Values from experiment

When Pd0.99Fe0.01 (polycrystal) is measured, the Curie temperature is 40 K.

Researchers measured CrTe2 (1T, CVD-grown flake about 7.6 nm thick) and found that its Curie temperature is 212 K.

Researchers measured Tb0.96La0.04 (polycrystal, helical to ferromagnetic) and found that its Curie temperature is 204 K.

Researchers measured Pd2MnSn (Heusler) and found that its Curie temperature is 190 K.

When MnAs (P63/mmc, NiAs type, first-order transition, on heating) is measured, the Curie temperature is 318 K.

When GdFe2 (crystalline compound) is measured, the Curie temperature is 785 K.

Researchers measured YFe10.8Ti1.2 (I4/mmm, ThMn12 type) and found that its Curie temperature is 520 K.

When Fe0.373Co0.523Cr0.104 (annealed) is measured, the Curie temperature is 390 K.